Measured properties

CdGa2S4 (orthorhombic, metastable high-temperature modification) by measurement -> unit cell a = 12.88 Å, b = 7.8 Å, c = 6.13 Å
Ho2O2SO4 (powder, orthorhombic) by measurement -> unit cell b = 4.01 Å
KC24 (stage 2, two-layer repeat) by measurement -> unit cell c = 17.54 Å
Cu2Dy2O5 (powder, orthorhombic indexing, short axis c') by measurement -> unit cell c = 3.52 Å
Cr2Se3 (P3, powder, T (trigonal, P3), full superstructure cell, Z = 48) by measurement -> unit cell a = 12.51 Å, c = 34.77 Å
PrHg3 (P63/mmc, Ni3Sn type) by measurement -> unit cell a = 6.72 Å
Cd3P2 (P42/nmc, D5_9) by measurement -> unit cell a = 8.75 Å, c = 12.27 Å
GeI2 (P-3m1, CdI2 type) by measurement -> unit cell c = 6.83 Å
Mg3Si2O5(OH)4 (chrysotile) by measurement -> unit cell a = 5.34 Å, b = 9.25 Å, c = 14.65 Å
Ba3IrTi2O9 (P63/mmc, hexagonal BaTiO3 type) by measurement -> unit cell a = 5.74 Å, c = 14.2 Å
URu2Al10 (YbFe2Al10 type) by measurement -> unit cell a = 9.04 Å, b = 10.25 Å, c = 9.13 Å
S (cyclododecasulfur (S12), orthorhombic) by measurement -> unit cell a = 4.73 Å, b = 9.1 Å, c = 14.57 Å
Ba3NiSb2O9 (P63mc, hexagonal elpasolite) by measurement -> unit cell a = 5.84 Å, c = 14.39 Å
Rb2FeCl5(H2O) (298 K) by measurement -> unit cell a = 13.82 Å, b = 9.92 Å, c = 7.1 Å
AlO(OH) (boehmite) by measurement -> unit cell a = 3.69 Å, b = 12.22 Å, c = 2.87 Å
BaSr2Mn2Si4O14 (taikanite) by measurement -> unit cell a = 14.6 Å, b = 7.76 Å, c = 5.14 Å
BeO (P63mc, wurtzite) by measurement -> unit cell a = 2.7 Å, c = 4.38 Å
SiP2O7 (AIV (monoclinic, P21/n)) by measurement -> unit cell a = 4.73 Å, b = 12.02 Å, c = 7.62 Å
Fe2SiO4 (Fd-3m, spinel) by measurement -> unit cell a = 8.23 Å
Mo2C (hexagonal close packed) by measurement -> unit cell a = 3.01 Å
MoF6 (body-centred cubic) by measurement -> unit cell a = 6.23 Å
CeMgZn2 (Fm-3m, polycrystal, Heusler-type cubic, 298 K) by measurement -> unit cell a = 7.02 Å
Pb0.5Th0.5VO4 (huttonite) by measurement -> unit cell a = 6.96 Å, b = 7.25 Å, c = 6.75 Å
ZnSnAs2 by measurement -> unit cell a = 5.85 Å